Laboratory data

[experimental] Ti3AlC2 (polycrystal): shear modulus = 108 GPa
[experimental] Sm3Ga5O12 (Ia-3d, garnet, cubic, Hill average of single-crystal constants, 293 K): shear modulus = 85.06 GPa
[experimental] Tl: shear modulus = 2.8 GPa
[experimental] Zn (hexagonal): shear modulus = 43 GPa